Measured properties

- Th: bulk modulus (measured) 54.2 GPa
- Na1.87Mg1.18Si4.94O12 (garnet, adiabatic, 298 K): bulk modulus (measured) 174 GPa
- BaF2 (Fm-3m, fluorite, mean cation polyhedral modulus, equals crystal's by symmetry): bulk modulus (measured) 57 GPa
- KCl (cubic, 200 K): bulk modulus (measured) 18.7 GPa
- Ta (isothermal, pressure derivative fixed from ultrasonics): bulk modulus (measured) 194 GPa
- BeO (ceramic, Thermalox grade, sample density 2.84 g/cm3): bulk modulus (measured) 185 GPa
- PbTe (Fm-3m, NaCl-type, 298 K): bulk modulus (measured) 38.9 GPa
- Ca3.52Na0.48Al5.64Si6.36O24(CO3)0.88Cl0.12 (scapolite, isothermal, pressure derivative assumed 4): bulk modulus (measured) 90 GPa
- PbF2 (Fm-3m, fluorite, from stiffness constants): bulk modulus (measured) 61.07 GPa
- EuO (powder, isothermal, pressure derivative assumed 4): bulk modulus (measured) 97 GPa
- La (P63/mmc, dhcp): bulk modulus (measured) 24 GPa
- CsCl (isothermal): bulk modulus (measured) 17.1 GPa
- K (Im-3m, bcc, 298 K): bulk modulus (measured) 3.2 GPa
- Ge (Fd-3m, diamond, from stiffness constants): bulk modulus (measured) 77.8 GPa
- Cd (298 K): bulk modulus (measured) 49.8 GPa
- Ag (isothermal, 300 K): bulk modulus (measured) 99.6 GPa
- CdF2 (Fm-3m, fluorite, adiabatic, 295 K): bulk modulus (measured) 105.4 GPa
- Er (hexagonal, adiabatic, from single-crystal elastic constants, Voigt average, 298 K): bulk modulus (measured) 45.6 GPa
- Cu (cold-drawn): bulk modulus (measured) 140 GPa
- Fe3O4 (Fd-3m, magnetite (spinel), K' fixed at 4.0, 298 K): bulk modulus (measured) 183 GPa
- PbTe (altaite, 298 K): bulk modulus (measured) 38.39 GPa
- SiO2 (quartz, 298 K): bulk modulus (measured) 36 GPa
- ZnTe (F-43m, zincblende): bulk modulus (measured) 56 GPa
- Fe0.95O (adiabatic, 298 K): bulk modulus (measured) 153 GPa